Laboratory data

compound	thermal conductivity (experimental) [W/(m K)]
Cu (300 K)	402
Bi (commercially pure metal, 293 K)	9
Al2O3 (ceramic, 99.5% alumina, commercial grade, 1073 K)	7.11
Mg (highest-purity specimen, 300 K)	156
W (373 K)	166
CaSO4(H2O)2 (gypsum, along b)	1.6
Cr	94
W (bcc)	166.1
Fe (373 K)	67.45
SiC (ceramic, α, sintered with C and B additives, 98.1% dense, 1273.15 K)	36
Bi0.94Pb0.06CuSeO (ceramic, total, p-type, contains 5-10 nm nanodots, 823 K)	0.53
Pt (solid)	73.4
MgAl2O4 (ceramic, dense, fine-grained, typical value, 373 K)	15
Zr (P63/mmc, α (hcp), commercially pure grade 702, may contain Hf, 300 to 800 K)	22
Mg (373 K)	148
CaF2 (298 K)	9.5
Si3N4 (ceramic, gas-pressure sintered)	70
Mo (293 K)	140.21
Ta (841 K)	67.8
H2O (ice, 178 K)	3.95
C (polycrystal, graphite, pyrolytic graphite, as deposited below 2500 C, along c)	0.84
Si3N4 (ceramic, typical recommended value, 773 K)	24
Pt (273 to 373 K)	73.4
B4C (ceramic, 373 K)	29
Ti2SC (211 MAX phase, lattice part, 298 K)	29
Bi	7.11
LaRh0.7Ni0.3O3 (polycrystal, GdFeO3 type, trace NiO impurity, 300 K)	2
Nb (Im-3m, bcc)	52.4
TiC (ceramic, 298 K)	21
Se (gray (trigonal), in the basal plane, 273 K)	1.37
Al (173 K)	238.6
La2Zr2O7 (Fd-3m, ceramic, pyrochlore, 1273 K)	1.6